Q: What linear thermal expansion coefficient has been measured for Hg (solid, along c)?
A: 50 10⁻⁶/K.

Q: What linear thermal expansion coefficient has been measured for As (rhombohedral, in the basal plane, 293 K)?
A: 1.2 10⁻⁶/K.

Task: give the experimental result for Th (Fm-3m, fcc, 293 K).
Answer: linear thermal expansion coefficient 12.5 10⁻⁶/K

Q: What linear thermal expansion coefficient has been measured for NbC (Fm-3m, NaCl type, nominal 20-1000 C mean, from bond distances, 293 to 1273 K)?
A: 7 10⁻⁶/K.

Task: give the experimental result for YLiF4 (I41/a, scheelite, along c, 300 K).
Answer: linear thermal expansion coefficient 8.3 10⁻⁶/K

Q: What linear thermal expansion coefficient has been measured for Na0.78K0.22AlSiO4 (nepheline, along a, 300 K)?
A: 11.1 10⁻⁶/K.

Q: What linear thermal expansion coefficient has been measured for Ca(OH)2 (along c, 293 to 373 K)?
A: 33.4 10⁻⁶/K.

Q: What linear thermal expansion coefficient has been measured for NaClO3 (433 K)?
A: 54.2 10⁻⁶/K.

Task: give the experimental result for Ti (P63/mmc, alpha, hcp, commercially pure).
Answer: linear thermal expansion coefficient 8.36 10⁻⁶/K

Q: What linear thermal expansion coefficient has been measured for SiC (4H, in the basal plane)?
A: 4.2 10⁻⁶/K.

Q: What linear thermal expansion coefficient has been measured for TiO2 (I41/amd, anatase, natural sample, along c, 298 to 1073 K)?
A: 13.5 10⁻⁶/K.

Q: What linear thermal expansion coefficient has been measured for Cu (pure, annealed)?
A: 16.7 10⁻⁶/K.